Values from experiment

Q: What zone-centre LO phonon has been measured for LiF (cubic)?
A: 662 cm⁻¹.

Task: give the experimental result for RbF (Fm-3m, NaCl type).
Answer: zone-centre LO phonon 286 cm⁻¹

Q: What zone-centre LO phonon has been measured for BaF2 (Fm-3m, fluorite, 298 K)?
A: 344 cm⁻¹.

Task: give the experimental result for GaN (P63mc, wurtzite, A1).
Answer: zone-centre LO phonon 736 cm⁻¹

Task: give the experimental result for Si (298 K).
Answer: zone-centre LO phonon 517 cm⁻¹

Task: give the experimental result for CdS (wurtzite, E1, 77 K).
Answer: zone-centre LO phonon 306.9 cm⁻¹

Task: give the experimental result for ZnO (P63mc, wurtzite, E1).
Answer: zone-centre LO phonon 583 cm⁻¹

Task: give the experimental result for Ga0.47In0.53As (InAs-like mode).
Answer: zone-centre LO phonon 235 cm⁻¹

Task: give the experimental result for InAs (F-43m, zincblende).
Answer: zone-centre LO phonon 239 cm⁻¹

Q: What zone-centre LO phonon has been measured for GaP?
A: 405.4 cm⁻¹.

Task: give the experimental result for ZnS0.597Se0.403 (higher-frequency of two LO modes).
Answer: zone-centre LO phonon 336 cm⁻¹

Q: What zone-centre LO phonon has been measured for KBr (Fm-3m, rock-salt, from assignment of second-order Raman spectra)?
A: 163 cm⁻¹.